SiO2 (at 589 nm, coesite, mean refractive index) by measurement -> refractive index 1.59